## Rh (Fm-3m, fcc, 273 K)
Measured results
resistivity: 4.5 μΩ cm

## Cu (polycrystal, cast commercial copper, 99.95% min Cu+Ag, 293 K)
Measured results
resistivity: 1.72 μΩ cm

## Ni (ideal part, residual resistivity excluded, 273 K)
Measured results
resistivity: 6.58 μΩ cm

## Cr2GeC (300 K)
Measured results
resistivity: 72 μΩ cm

## Nd (dhcp, 298 K)
Measured results
resistivity: 64.3 μΩ cm

## Bi (residual resistivity subtracted, 295 K)
Measured results
resistivity: 116 μΩ cm

## Tl (473 K)
Measured results
resistivity: 30 μΩ cm

## Cr0.994Au0.006 (300 K)
Measured results
resistivity: 19.2 μΩ cm

## Pb (298 K)
Measured results
resistivity: 19.3 μΩ cm

## Bi (printed as conductivity, 323 K)
Measured results
resistivity: 141 μΩ cm

## Cu (residual resistivity subtracted, 150 K)
Measured results
resistivity: 0.71 μΩ cm

## Fe0.93Al0.07
Measured results
resistivity: 47 μΩ cm

## Ni (electrical conductivity)
Measured results
resistivity: 7.35 μΩ cm

## Ti3AlC2 (312 MAX phase, 300 K)
Measured results
resistivity: 38.7 μΩ cm

## U (Im-3m, gamma, 1100 K)
Measured results
resistivity: 54 μΩ cm

## MgCu2 (printed as conductivity, 298 K)
Measured results
resistivity: 5.24 μΩ cm

## Sb (273 K)
Measured results
resistivity: 36 μΩ cm

## Pu (β, 473 K)
Measured results
resistivity: 110 μΩ cm

## VSi2 (film, approximate, thin film)
Measured results
resistivity: 50 μΩ cm

## Ag
Measured results
resistivity: 1.69 μΩ cm

## Cu0.508Au0.492 (25 wt% Cu, 350 K)
Measured results
resistivity: 14.54 μΩ cm

## Cu0.5082Au0.4918 (273 K)
Measured results
resistivity: 13.93 μΩ cm

## V (373 K)
Measured results
resistivity: 24 μΩ cm

## Fe (200 K)
Measured results
resistivity: 5.17 μΩ cm